compound	linear thermal expansion coefficient (lab-measured) [10⁻⁶/K]
GaN (P63mc, film, wurtzite, on sapphire, along a, 300 to 900 K)	5.59
ZnSe (polycrystal, vapor deposited, 773 K)	7.6
NaClO3 (373 K)	49.5
BaMgF4 (along b, 298 K)	21
LaSrCoO4 (298 to 1123 K)	22.3
SiO2 (P42/mnm, stishovite, along a, 291 to 873 K)	7.5
ThO2 (Fm-3m, fluorite)	10.1
ZrSiO4 (I41/amd, zircon, approximate mean value, 298 to 1673 K)	4.1
MgO (50 to 873 K)	11
Zr2(WO4)(PO4)2 (ceramic, sintered without MgO)	-2.325
CdS (P63mc, greenockite, in the basal plane)	6.5
BaFe12O19 (ceramic, sintered magnet, 296 K)	10